Task: give the experimental result for Cd(OH)2 (P-3m1, CdI2 type).
Answer: unit cell a = 3.49 Å, c = 4.68 Å

Task: give the experimental result for Co0.83Fe2.17O4.
Answer: unit cell a = 8.37 Å

Q: What unit cell has been measured for Pb23Sb23S60Cl (dadsonite, triclinic)?
A: a = 8.276 Å, b = 17.392 Å, c = 19.505 Å.

Task: give the experimental result for Al3Pd2 (P-3m1, δ).
Answer: unit cell a = 4.227 Å, c = 5.167 Å

Task: give the experimental result for CsPbI3 (γ, Pbnm setting).
Answer: unit cell a = 8.62 Å, b = 8.852 Å, c = 12.501 Å

Task: give the experimental result for Th2Zn (body-centred tetragonal).
Answer: unit cell c = 5.64 Å

Q: What unit cell has been measured for CeRh4Sb8Sn4 (Im-3, filled skutterudite)?
A: a = 9.268 Å.

Task: give the experimental result for La0.6Sr0.4MnO3 (perovskite, cubic or pseudocubic perovskite cell; oxygen content given as 3-x).
Answer: unit cell a = 3.87 Å

Task: give the experimental result for SmLiO2 (powder, δ).
Answer: unit cell a = 5.707 Å, b = 6.024 Å, c = 5.647 Å

Q: What unit cell has been measured for Al71Co14.5Ni14.5 (PD2 pseudo-decagonal approximant, nominal composition, 298 K)?
A: a = 23.2 Å, b = 32.3 Å, c = 4.1 Å.

Task: give the experimental result for Hg2(H2PO4)2.
Answer: unit cell a = 6.075 Å, b = 14.503 Å

Task: give the experimental result for Li1.04Ni0.48Mn0.48O2 (powder, layered).
Answer: unit cell a = 2.889 Å, c = 14.307 Å